compound	unit cell (experimental)
VRu (tetragonally distorted CsCl type)	a = 2.96 Å, c = 3.09 Å
MgNH4AsO4(H2O)6	a = 7.06 Å, b = 6.2 Å, c = 11.4 Å
Zr5Sn3 (P63/mcm, D8_8 type)	a = 8.46 Å, c = 5.78 Å
Nb3Ga (Pm-3n, Cr3Si type, annealed)	a = 5.171 Å
BaAl2(PO4)2(OH)2 (jagowerite, triclinic)	a = 6.049 Å, b = 6.964 Å, c = 4.971 Å
HoFe10Si2 (I4/mmm, ThMn12 type)	a = 8.39 Å, c = 4.749 Å
La1.85Sr0.15CuO4 (orthorhombic, Cmca setting, b is the long axis, 10 K)	a = 5.324 Å, b = 13.183 Å, c = 5.355 Å
Nb0.8V0.2	a = 3.27 Å
SmNiGa2 (NdNiGa2 type)	a = 4.156 Å, b = 17.53 Å, c = 4.093 Å
MgH(PO4)(H2O)7 (phosphorroesslerite)	a = 11.37 Å, b = 25.41 Å, c = 6.61 Å
Ba2SnSi2O7S (tetragonal)	a = 8.589 Å
HoCr2Al20 (Fd-3m, CeCr2Al20 type)	a = 14.39 Å
Ga3K (I-4m2, Ga3Rb type)	c = 14.782 Å
(UO)2ErS3 (I4/mmm)	a = 3.785 Å, c = 20.83 Å
CaSn3 (cubic)	a = 4.732 Å
Rb2ErCl5 (powder, Cs2DyCl5 type)	a = 14.666 Å, b = 9.513 Å, c = 7.274 Å
LaAlO3 (pseudocubic, in-plane substrate value)	a = 3.789 Å
Sr(Cr0.5Os0.5)O3 (Fm-3m, (NH4)3FeF6 type)	a = 7.84 Å
Er3Os4Ge13 (Pm-3n, Pr3Rh4Sn13 type)	a = 8.969 Å
NdCl3(H2O)6 (298 K)	c = 8.033 Å
Tl0.5Pb0.5Sr2CuO5 (P4/mmm)	a = 3.731 Å, c = 8.98 Å
IrGe4 (hexagonal)	a = 6.211 Å, c = 7.77 Å
Zn3N2 (anti-Mn2O3 type)	a = 9.74 Å
FeCr2O4 (spinel)	a = 8.377 Å
YOF (Fm-3m, β, CaF2 type (C1))	a = 5.36 Å
Ni3Sn (P63/mmc, Mg3Cd type (D0_19), low-temperature form, Sn-rich limit of homogeneity range)	a = 5.309 Å, c = 4.255 Å
Gd7I12C (R-3)	a = 15.288 Å, c = 10.291 Å
Na0.5Bi0.5TiO3 (R3c, rhombohedral perovskite, hexagonal axes, 298 K)	a = 5.489 Å, c = 13.505 Å
Cu5FeS4 (high-bornite, cubic, 513 K)	a = 5.5 Å
La0.5Ca0.5Mn0.7Fe0.3O3 (powder, orthorhombic perovskite)	a = 5.43 Å, b = 7.69 Å, c = 5.43 Å
NaClO3 (powder, 376 K)	a = 6.596 Å
Fe (cubic)	a = 2.866 Å